Experimental results

compound, source, core-level binding energy [eV]
"Ag (film, 3d5/2, bulk component, Ag on Pd, mean of anneals at 300-573 K, for Ag)", experimental, 368.33
"Cr(OH)3 (O 1s, average of database entries, for O)", experimental, 531.2
"Au (4f7/2, Fermi level reference, for Au)", experimental, 84.07
"PbS (Fm-3m, film, rock-salt, 4f5/2, for Pb)", experimental, 142.3
"Ni (2p3/2, metallic nickel, for Ni)", experimental, 852.6
"Sc (2p3/2, for Sc)", experimental, 398.65
"YbTaO4 (4f, ionization energy from vacuum level, lower-energy peak, for Ta)", experimental, 34.6
"Fe3Al (Fe 2p, for Fe)", experimental, 708.1
"Rh (3p1/2, for Rh)", experimental, 521
"Au (4f7/2, median of many spectrometers, for Au)", experimental, 84
"Si (2p, bulk component, for Si)", experimental, 99.2
"SiO2 (amorphous, film, 2p, thin oxide layer on Si(100), for Si)", experimental, 103.7
"PbO (4f7/2, for Pb)", experimental, 137.3
"SiO2 (quartz, Si 2p3/2, for Si)", experimental, 103.7
"Li2Si2O5 (polycrystal, O 1s, bridging oxygen, higher component, glass ceramic crystallized at 1 atm, for O)", experimental, 533.01
"BiOBr (powder, 3d3/2, nanosheet powder, for Br, 298 K)", experimental, 69.44